Al2O3 (film, at 600 nm, electron-beam evaporated) | experimental | refractive index 1.6
GaAs (region of no absorption) | experimental | refractive index 3.3
CeO2 (film, within transparency range) | experimental | refractive index 2.2
Al (at 484 nm, 298 K) | experimental | refractive index 0.83
CsTb(SO4)2(H2O)4 (P21/c, at 435 nm, middle principal value) | experimental | refractive index 1.6
ThO2 (film, at 546 nm, 95.2 nm thick film) | experimental | refractive index 1.8
BaAl2Si3O10(H2O)4 (at 589 nm, eddingtonite, greatest principal value) | experimental | refractive index 1.6
NaAlSi3O8 (at 589 nm, albite, least principal value) | experimental | refractive index 1.5